formula	unit cell (lab-measured)
TmPt2 (Fd-3m, MgCu2 type (C15))	a = 7.556 Å
LiNi0.75Co0.15Mn0.1O2 (R-3m, powder, α-NaFeO2 type)	a = 2.878 Å, c = 14.226 Å
CaMn3Al2(PO4)4(OH)2(H2O)8 (whiteite-(CaMnMn), monoclinic)	a = 15.02 Å, b = 6.959 Å, c = 10.137 Å
Ru (hexagonal)	a = 2.71 Å, c = 4.28 Å
Cu1.70Fe0.05S ((FCC)1, metastable, coexisting with other modifications, 293 K)	a = 5.549 Å
Mn23C6 (Fm-3m, D8_4)	a = 10.586 Å
KCl	a = 6.295 Å
FeO (Fm-3m, rock-salt, cubic, stoichiometric FeO, 300 K)	a = 4.332 Å
TlDyS2 (R-3m, alpha-NaFeO2 type)	a = 4.06 Å, c = 22.35 Å
HfSi2	a = 3.7 Å, b = 14.49 Å, c = 3.65 Å
CeMnB4 (298 K)	a = 5.977 Å, b = 11.53 Å, c = 3.571 Å
Ag2MnSnS4 (agmantinite, orthorhombic, natural mineral, axes a and c interchanged)	a = 6.632 Å, b = 6.922 Å, c = 8.156 Å
SiO2 (zeolite H-ZSM-5, orthorhombic, 350 K)	a = 20.078 Å, b = 19.894 Å, c = 13.372 Å
Mn1.69V1.31O4 (Fd-3m, spinel)	a = 8.57 Å
GaSe (hexagonal, c = 32.0 A polytype)	a = 3.755 Å, c = 31.99 Å
PdPS (PdPS type, 298 K)	b = 5.678 Å